Experimental results

According to lab measurements, Pt5Se4 (P21/c, luberoite, calculated from X-ray cell) has a density of 13.02 g/cm³.